Laboratory data

When TaBe12 (ceramic, 1755 K) is measured, the thermal conductivity is 37.6 W/(m K). Researchers measured Pt0.826Rh0.174 (10 wt% Rh) and found that its thermal conductivity is 38 W/(m K). Researchers measured Al2O3 (sapphire, along c, 300 K) and found that its thermal conductivity is 35.1 W/(m K). When SiO2 (amorphous, 413 K) is measured, the thermal conductivity is 1.44 W/(m K). Researchers measured U0.8Pu0.2O1.97 (1273 K) and found that its thermal conductivity is 2.5 W/(m K). Researchers measured Be3Al2Si6O18 (beryl, natural mineral, 273 K) and found that its thermal conductivity is 8.4 W/(m K). Researchers measured Ba8Ga14Si31 (2.3e+21 carriers per cm³, type I clathrate, lattice part, 298 K) and found that its thermal conductivity is 1.1 W/(m K). When LiF (77 K) is measured, the thermal conductivity is 150 W/(m K). Researchers measured Si3N4 (ceramic, ceramic of bulk density 3.31 g/cm3) and found that its thermal conductivity is 15 W/(m K). Researchers measured Ag (99.9% purity, 293 K) and found that its thermal conductivity is 419 W/(m K). When AlN (ceramic, commercial sintered grade) is measured, the thermal conductivity is 200 W/(m K). Researchers measured BeO (1473 K) and found that its thermal conductivity is 17.42 W/(m K). When SiO2 (amorphous, fused silica, 773 K) is measured, the thermal conductivity is 1.6 W/(m K). When SrBa7Al16Si30 (1e+21 carriers per cm³, type I clathrate, total, 298 K) is measured, the thermal conductivity is 2.3 W/(m K). Researchers measured LiLuF4 (I41/a, scheelite, along a, 300 K) and found that its thermal conductivity is 5 W/(m K). Researchers measured Zn (pure, 673 K) and found that its thermal conductivity is 93.5 W/(m K). When CsBr (Pm-3m, CsCl structure, 298 K) is measured, the thermal conductivity is 0.86 W/(m K). Researchers measured Y2O3 (approximate value) and found that its thermal conductivity is 13.5 W/(m K). When Al2O3 (ceramic) is measured, the thermal conductivity is 30.2 W/(m K). When Al2O3 (ceramic, 100% dense, 373 K) is measured, the thermal conductivity is 29 W/(m K). Researchers measured W (mean over 0-100 C, 273 to 373 K) and found that its thermal conductivity is 174 W/(m K). When ZrC (278 K) is measured, the thermal conductivity is 20.8 W/(m K). Researchers measured Al2O3 (R-3c, ceramic, α (corundum), 99.5% alumina, 3.87 g/cm3, 293 K) and found that its thermal conductivity is 35.6 W/(m K). Researchers measured Sb2Te3 (1e+20 carriers per cm³, p-type, in the basal plane, 300 K) and found that its thermal conductivity is 5.6 W/(m K).